Reported measurements

YAsO4 (I41/amd, zircon type) was studied experimentally, and its unit cell equals c = 6.282 Å. As measured, AlPO4 (P3121, berlinite) is found to have a unit cell of a = 4.943 Å, c = 10.948 Å. As measured, HgSb2O6 (P-31m, PbSb2O6 type) is found to have a unit cell of a = 5.27 Å, c = 4.81 Å. Ba0.4Sr0.6TiO3 (powder, cubic) was studied experimentally, and its unit cell equals a = 3.941 Å. As measured, URe2 (hexagonal, form stable above 180 C) is found to have a unit cell of a = 5.433 Å, c = 8.561 Å. As measured, ZnO (powder, commercial reference powder) is found to have a unit cell of a = 3.251 Å, c = 5.205 Å. As measured, Y13Ba20Cu33O68 (oxygen content 68-δ) is found to have a unit cell of a = 3.815 Å, b = 3.878 Å, c = 128.116 Å. CrSb (P63/mmc, NiAs type (B8)) was studied experimentally, and its unit cell equals a = 4.12 Å, c = 5.48 Å. GeMg2 (cubic) was studied experimentally, and its unit cell equals a = 6.391 Å. CoAsS (Pa-3, high-temperature form, pyrite type, As and S randomly distributed) was studied experimentally, and its unit cell equals a = 5.61 Å. As measured, Ba4Ge2PbSe8Br2 (orthorhombic) is found to have a unit cell of a = 12.504 Å, b = 9.496 Å, c = 9.067 Å. CrBr3 (R-3, BiI3 type) was studied experimentally, and its unit cell equals c = 18.35 Å. ScH0.30 (300 K) was studied experimentally, and its unit cell equals a = 3.334 Å, c = 5.295 Å. La3Co (orthorhombic) was studied experimentally, and its unit cell equals a = 7.294 Å, b = 10.108 Å, c = 6.591 Å. As measured, Na(UO2)(PO3)3 (monoclinic P21/c) is found to have a unit cell of a = 7.07 Å, b = 13.481 Å, c = 9.66 Å. As measured, GdB6 (cubic) is found to have a unit cell of a = 4.107 Å. As measured, CsNiF3 (P63/mmc, 6L hexagonal perovskite, metastable high-pressure form II) is found to have a unit cell of a = 6.05 Å, c = 14.55 Å. As measured, Y2Si2O7 (β (C)) is found to have a unit cell of a = 6.82 Å, c = 4.72 Å. TaN (ε) was studied experimentally, and its unit cell equals a = 5.191 Å, c = 2.906 Å. CaYb0.5Ta0.5O3 (monoclinic perovskite) was studied experimentally, and its unit cell equals a = 4.01 Å, b = 4 Å, c = 4.01 Å. (ZrO2)0.97(Y2O3)0.03 (P42/nmc, tetragonal, fluorite-type non-primitive cell, 298 K) was studied experimentally, and its unit cell equals a = 5.096 Å. As measured, Tl2Ba2Ca3Cu4O12 (I4/mmm, Tl-2234) is found to have a unit cell of a = 3.85 Å, c = 41.984 Å. As measured, Cu0.91Fe0.09O (powder, monoclinic, crystallites about 37-40 nm) is found to have a unit cell of a = 4.69 Å, b = 3.41 Å, c = 5.13 Å. As measured, FeS (P63/mmc, NiAs type) is found to have a unit cell of a = 3.44 Å. DyMnO3 was studied experimentally, and its unit cell equals a = 5.279 Å, b = 5.843 Å, c = 7.378 Å. BaSi2 (P6/mmm, AlB2 type) was studied experimentally, and its unit cell equals c = 4.83 Å. CuFeO2 (R-3m, delafossite) was studied experimentally, and its unit cell equals a = 3.03 Å, c = 17.09 Å. As measured, Cs2S is found to have a unit cell of a = 8.571 Å, b = 5.383 Å, c = 10.385 Å. As measured, TaCr2 (Fd-3m, C15) is found to have a unit cell of a = 6.96 Å. As measured, FeSiO3 (clinoferrosilite) is found to have a unit cell of c = 5.23 Å. As measured, ZrScW2PO12 (polycrystal, orthorhombic, Pnca setting, 298 K) is found to have a unit cell of a = 9.433 Å, b = 12.905 Å, c = 9.318 Å. As measured, NaBr (Fm-3m, NaCl structure) is found to have a unit cell of a = 5.94 Å.